Experimental results

In the laboratory, ZrO2 (ceramic, tetragonal (Y-TZP), yttria-stabilised) shows a Vickers hardness of 1200 kgf/mm². According to lab measurements, Pt0.937W0.063 (annealed at 1200 C) has a Vickers hardness of 158 kgf/mm². In the laboratory, Al2O3 (ceramic, medical grade, >99.8% pure) shows a Vickers hardness of 2300 kgf/mm². In the laboratory, Ba8Al16Si30 (Pm-3n, clathrate-I) shows a Vickers hardness of 560 kgf/mm². According to lab measurements, Gd (P63/mmc, (0001) face, α, hcp) has a Vickers hardness of 69 kgf/mm². In the laboratory, MgAl2O4 (ceramic, spinel, dense, 2.5 kgf load) shows a Vickers hardness of 1200 kgf/mm². In the laboratory, LaB6 (polycrystal, 96.2% dense, spark plasma sintered) shows a Vickers hardness of 1720 kgf/mm². According to lab measurements, MnO2 (pyrolusite, parallel to fibers) has a Vickers hardness of 252 kgf/mm². According to lab measurements, UB2 has a Vickers hardness of 1400 kgf/mm². In the laboratory, Ni3Fe (Fm-3m, awaruite, 100 g load, natural mineral) shows a Vickers hardness of 346 kgf/mm². In the laboratory, ZrBe13 (ceramic, 298 K) shows a Vickers hardness of 1080 kgf/mm². According to lab measurements, U (Im-3m, γ, 1100 K) has a Vickers hardness of 1 kgf/mm². In the laboratory, Pt0.697Ir0.303 shows a Vickers hardness of 285 kgf/mm². In the laboratory, ZnS (F-43m, zincblende, natural mineral, mean) shows a Vickers hardness of 198 kgf/mm². According to lab measurements, Mo0.407Ta0.593 (77 K) has a Vickers hardness of 513 kgf/mm². In the laboratory, Ti (polycrystal, HV1 load, commercially pure, sintered, about 2% porosity) shows a Vickers hardness of 342 kgf/mm². In the laboratory, Nb (polycrystal, recrystallised, HV 10) shows a Vickers hardness of 83 kgf/mm². In the laboratory, Ir (polycrystal, annealed) shows a Vickers hardness of 170 kgf/mm². In the laboratory, Ni (298 K) shows a Vickers hardness of 130 kgf/mm². In the laboratory, TaC (50 kgf load) shows a Vickers hardness of 1800 kgf/mm². According to lab measurements, NaBrO3 ((100) face) has a Vickers hardness of 136 kgf/mm². In the laboratory, Si3N4 (P63, (001) face, β, HV 0.025) shows a Vickers hardness of 1330 kgf/mm². According to lab measurements, Ag0.885Mn0.115 has a Vickers hardness of 40 kgf/mm². According to lab measurements, Pt0.831Pd0.169 (10 wt% Pd) has a Vickers hardness of 80 kgf/mm².